Measured properties

BeO (lattice diffusion, for O) by measurement -> diffusion prefactor D0 2.7e-05 cm²/s
CoAl2O4 (spinel, for Co, 1273 to 1673 K) by measurement -> diffusion prefactor D0 8 cm²/s